Experimental results

## Ca (fcc)
Lab-measured results
Grüneisen parameter: 1.09

## Ag (close-packed)
Lab-measured results
Grüneisen parameter: 2.4

## MgAl2O4 (fcc, high-temperature limit)
Lab-measured results
Grüneisen parameter: 1.41

## AgBr (298 K)
Lab-measured results
Grüneisen parameter: 2.05

## CsI (at normal volume (V/V0 = 1))
Lab-measured results
Grüneisen parameter: 2.01

## Ni (derived from tabulated expansion, bulk modulus, density and specific heat)
Lab-measured results
Grüneisen parameter: 1.778

## Mg
Lab-measured results
Grüneisen parameter: 1.6

## NbO2 (tetragonal, Hill average from single-crystal constants, 298 K)
Lab-measured results
Grüneisen parameter: 1.239

## MgAl2O4 (fcc, high-temperature value)
Lab-measured results
Grüneisen parameter: 1.41

## NaI (Fm-3m, NaCl structure)
Lab-measured results
Grüneisen parameter: 1.71

## LiCl (Fm-3m, rock salt, from measured expansion, bulk modulus and Cp, 295 K)
Lab-measured results
Grüneisen parameter: 1.821

## K
Lab-measured results
Grüneisen parameter: 1.19

## ZnF2 (P42/mnm, rutile, 298 K)
Lab-measured results
Grüneisen parameter: 1.018

## V2O3 (R-3c, α-Al2O3 type (trigonal), from Hill average bulk modulus, 273 K)
Lab-measured results
Grüneisen parameter: 1.59

## La1.85Sr0.15CuO4 (from thermal expansion, using bulk modulus 120 GPa, 293 K)
Lab-measured results
Grüneisen parameter: 1.6

## Rh (298 K)
Lab-measured results
Grüneisen parameter: 2.32

## Al2O3 (R-3c, α-Al2O3 (trigonal), from Hill average bulk modulus, 298 K)
Lab-measured results
Grüneisen parameter: 1.286

## Sr (approximate, 298 K)
Lab-measured results
Grüneisen parameter: 1.1

## Mg2SiO4 (γ (spinel), mean over range, from heat capacity, expansion, volume and bulk modulus, 350 to 700 K)
Lab-measured results
Grüneisen parameter: 1.2

## BeO
Lab-measured results
Grüneisen parameter: 1.27

## CdTe (F-43m, zincblende, low-temperature limit, from thermal expansion)
Lab-measured results
Grüneisen parameter: -0.85

## K (bcc)
Lab-measured results
Grüneisen parameter: 1.3

## Ta (bcc)
Lab-measured results
Grüneisen parameter: 1.75

## NaCN (Fm-3m, cubic, NaCl type (NaCN I), 293 K)
Lab-measured results
Grüneisen parameter: 1.31